By experiment, one obtains for Zr (Im-3m, β, bcc, high-temperature phase, stable above 1135 K) a unit cell of a = 3.616 Å.
Measurements on CeAuSn (P63/mmc, powder, CaIn2 type) yield a unit cell of a = 4.73 Å, c = 7.71 Å.
Measurements on SmAu0.55Ga3.45 (I4/mmm, Al4Ba type) yield a unit cell of a = 4.283 Å, c = 10.173 Å.
By experiment, one obtains for TiCu3 (β, DO_a, form below 600 C) a unit cell of a = 5.16 Å, b = 4.35 Å, c = 4.53 Å.
By experiment, one obtains for Cu2GeS3 (L.T., 298 K) a unit cell of a = 5.327 Å, c = 5.215 Å.
By experiment, one obtains for Ca3Be2(PO4)2(PO3OH)2(H2O)4 (fransoletite) a unit cell of a = 7.348 Å, b = 15.052 Å, c = 7.068 Å.
Measurements on FeO(OH) (goethite) yield a unit cell of a = 4.608 Å, b = 9.956 Å, c = 3.022 Å.
By experiment, one obtains for Na3LiFeSbO6 a unit cell of a = 5.327 Å, b = 9.205 Å, c = 11.377 Å.
Measurements on Nd (α, La type, 298 K) yield a unit cell of a = 3.658 Å, c = 11.8 Å.
By experiment, one obtains for Pb2Sr2YCu2.2Ni0.8O8 (powder, 255 K) a unit cell of a = 5.404 Å, b = 5.439 Å, c = 15.697 Å.
By experiment, one obtains for Li4C60 (body-centered monoclinic) a unit cell of a = 9.326 Å, b = 9.048 Å, c = 15.033 Å.
Measurements on Pb9Sb22S42 (P63, zinkenite) yield a unit cell of a = 22.108 Å, c = 4.327 Å.